Measured properties

formula & method & band gap [eV] \\
\hline
GaN (hexagonal (C6v), direct) & experiment & 3.5 \\
Dy2SnSe5 & experiment & 1.7 \\